compound, source, standard entropy [J/(mol K)]
GeO (298 K), experimental, 52.3
"BaSO4 (barite, 298 K)", experimental, 132.2
Ag2S (298 K), experimental, 145.6
CaSO4 (298 K), experimental, 106.7
(NH4)2SiF6 (trigonal), experimental, 280
GeO2 (298 K), experimental, 55.3
"CaSO4(H2O)2 (C2/c, gypsum, 298 K)", experimental, 194.1
MgF2 (tetragonal), experimental, 57
MnSe2 (298 K), experimental, 140.3
"B (β-rhombohedral, 298 K)", experimental, 5.86
MoS2 (298 K), experimental, 62.57
Ca2SiO4 (monoclinic), experimental, 128